composition, source, linear thermal expansion coefficient [10⁻⁶/K]
"TaBe12 (mean, 80-2700 F, 300 to 1755 K)", experimental, 15.1
"Ho5Co6Sn18 (I41/acd, polycrystal, Tb5Rh6Sn18 type, along c, 298 to 753 K)", experimental, 13.9
Co (mean from room temperature to between 540 and 980 C), experimental, 12.2
BeO (1873 K), experimental, 10.6